Reported measurements

formula & method & piezoelectric coefficient d24 [pC/N] \\
\hline
LiH3(SeO3)2 & experiment & -13 \\